Experimental results

EuO (for Eu-O) | lab-measured | bond length 2.57 Å